Experimental results

composition & method & unit cell \\
\hline
VC (fcc) & experiment & a = 4.19 Å \\
Mn(NH3)6I2 (Fm-3m, K2PtCl6 type (J1_1)) & experiment & a = 11.06 Å \\
RbCN (cubic) & experiment & a = 6.82 Å \\
NaEu(MoO4)2 (I41/a, scheelite) & experiment & a = 5.25 Å \\
Mg3Cl2(OH)4(H2O)4 & experiment & a = 15.13 Å, b = 3.17 Å, c = 10.52 Å \\
SiC (R3m, 33R) & experiment & a = 3.07 Å, c = 82.96 Å \\
YH3 (hcp) & experiment & a = 3.67 Å, c = 6.62 Å \\
Ca2GeO4 (I4/mmm, powder, K2NiF4 type, 298 K) & experiment & a = 3.7 Å, c = 11.88 Å \\